[lab-measured] Al2O3 (R-3c, ceramic, α, 99.9% pure, 3.96 g/cm3, grain size 1-6 um): Young's modulus = 366 GPa
[lab-measured] V (Im-3m, bcc, 473 K): Young's modulus = 125 GPa
[lab-measured] Au (Fm-3m, fcc, along [100]): Young's modulus = 41 GPa
[lab-measured] Sn (polycrystal, self-annealed, fine grain, 298 K): Young's modulus = 44.3 GPa
[lab-measured] Ce (derived from other measured elastic data): Young's modulus = 30 GPa
[lab-measured] MgAl2O4 (ceramic, spinel): Young's modulus = 273 GPa
[lab-measured] Pd (polycrystal, drawn): Young's modulus = 121.55 GPa
[lab-measured] SiC (3C, whisker, uncertainty 10%, along [111]): Young's modulus = 580 GPa